Laboratory data

As measured, Cu (293 K) is found to have a thermal conductivity of 387 W/(m K).

AlN (ceramic, >99.6% purity) was studied experimentally, and its thermal conductivity equals 140 W/(m K).

Dy (100 K) was studied experimentally, and its thermal conductivity equals 10 W/(m K).

As measured, Se (along c, 80 K) is found to have a thermal conductivity of 13 W/(m K).